Measured properties

Ag3Pb2Sb3S8 (diaphorite, monoclinic, alternative axis setting) by measurement -> unit cell a = 15.849 Å
U3O7 (tetragonal) by measurement -> unit cell a = 5.381 Å, c = 5.54 Å
MnFe2O4 (Fd-3m, H1_1 (spinel type)) by measurement -> unit cell a = 8.56 Å
U (P42/mnm, β, tetragonal, 993 K) by measurement -> unit cell a = 10.759 Å, c = 5.656 Å